Laboratory data

Measurements on Dy0.93Y0.07 (P63/mmc, polycrystal, hexagonal, approximate, paramagnetic to spiral antiferromagnetic, zero field) yield a Néel temperature of 170 K.
By experiment, one obtains for GdMnO3 (Mn sublattice, incommensurate spin-density-wave order) a Néel temperature of 42 K.
Measurements on Sr2CoMoO6 (perovskite) yield a Néel temperature of 36 K.
By experiment, one obtains for DyIr2Si2 (I4/mmm, ThCr2Si2 type) a Néel temperature of 40 K.
By experiment, one obtains for CuCrO2 (delafossite, incommensurate helical order) a Néel temperature of 24 K.
Measurements on ZnFe2O4 (Fd-3m, spinel, normal spinel) yield a Néel temperature of 9 K.
By experiment, one obtains for TmMnO3 (Pnma, orthorhombic perovskite) a Néel temperature of 44 K.
Measurements on CuK2(SO4)2(H2O)6 yield a Néel temperature of 0.0295 K.